Measured properties

Q: What density has been measured for CaCO3 (P63/mmc, vaterite)?
A: 2.645 g/cm³.

Task: give the experimental result for Ca6Si2O10(H2O)3 (C6S2H3).
Answer: density 2.61 g/cm³

Task: give the experimental result for KHS.
Answer: density 1.69 g/cm³

Task: give the experimental result for H2Mn5(PO4)4(H2O)4 (hureaulite, natural mineral, red crystals, specific gravity).
Answer: density 3.198 g/cm³

Task: give the experimental result for PtI3 (298 K).
Answer: density 7.414 g/cm³

Task: give the experimental result for Al (polycrystal, pipe material, given as specific gravity, 294 K).
Answer: density 2.71 g/cm³

Task: give the experimental result for Cu2Al2(AsO4)2(OH)4(H2O) (luetheite, monoclinic, calculated from X-ray cell).
Answer: density 4.4 g/cm³

Task: give the experimental result for Bi2S3 (Pnma, bismuthinite, natural mineral).
Answer: density 6.78 g/cm³

Task: give the experimental result for HgI2 (tetragonal).
Answer: density 6.28 g/cm³

Task: give the experimental result for Ca4Si2O6(CO3)(OH)2 (fukalite, from X-ray cell).
Answer: density 2.78 g/cm³

Q: What density has been measured for C (Fd-3m, film, diamond, polycrystalline, 1.9 um thick on silicon)?
A: 3.45 g/cm³.

Q: What density has been measured for Mg3Mn3B2O10 (pinakiolite)?
A: 3.88 g/cm³.

Q: What density has been measured for Y5Ge3 (P63/mcm, hexagonal)?
A: 5.4 g/cm³.

Q: What density has been measured for Rh (ccp, 293 K)?
A: 12.41 g/cm³.

Q: What density has been measured for SiO2 (amorphous, fused silica)?
A: 2.21 g/cm³.

Q: What density has been measured for Sn (α)?
A: 5.77 g/cm³.